Experimental results

| composition | heat of fusion [kJ/mol], measured |
|---|---|
| Pd (Fm-3m, fcc) | 16.71 |
| In2Te3 (cubic) | 81.6 |